Reported measurements

## NiAl2O4
Measured results
melting point: 2020 °C

## KCN (Fm-3m, cubic)
Measured results
melting point: 622 °C

## Tl30SnSe17 (congruent)
Measured results
melting point: 390 °C

## CaO (approximate)
Measured results
melting point: 2910 °C

## WO2
Measured results
melting point: 1570 °C

## FeAs (orthorhombic)
Measured results
melting point: 1030 °C

## MnS (α, sintered corundum crucible, in Ar-annealed sample)
Measured results
melting point: 1590 °C

## ReGe2 (incongruent, peritectic decomposition)
Measured results
melting point: 1130 °C

## TlSe (approximate)
Measured results
melting point: 338 °C

## KAlSiO4
Measured results
melting point: 1800 °C

## Pr2SnSe4 (incongruent)
Measured results
melting point: 860 °C

## CaNdAlO4 (I4/mmm, K2NiF4 type, approximate, from Czochralski growth)
Measured results
melting point: 1820 °C